Experimental results

compound	magnetic anisotropy constant (lab-measured) [MJ/m³]
Fe (alpha)	0.048